Values from experiment

composition & method & unit cell \\
\hline
Mg2Ni (P6222, polycrystal, hexagonal Mg2Ni, microcrystalline) & experiment & a = 5.223 Å, c = 13.3 Å \\
Sc2Ge2O7 & experiment & a = 6.56 Å, b = 8.69 Å, c = 4.9 Å \\
AmTe3 (NdTe3 type) & experiment & a = 4.339 Å, b = 25.57 Å, c = 4.339 Å \\
YCo3B2 (P6/mmm, 298 K) & experiment & c = 3.035 Å \\
Sr(B(OH)4)2 (monoclinic) & experiment & a = 8.17 Å, b = 15.99 Å, c = 10.873 Å \\
BaZrO3 & experiment & a = 4.193 Å \\
Er2(SO4)3 (R-3, trigonal high-temperature) & experiment & a = 9.18 Å, c = 22.39 Å \\
HgBa2Ca2Cu3O8.18 (powder, Hg-1223) & experiment & a = 3.848 Å, c = 15.778 Å \\